{"formula": "AlSb (F-43m, at 750 nm, zincblende, near band-gap wavelength)", "source": "measured", "refractive index": 3.7}
{"formula": "SrS2O6(H2O)4 (P62, at 589 nm, hexagonal, in the basal plane)", "source": "measured", "refractive index": 1.5296}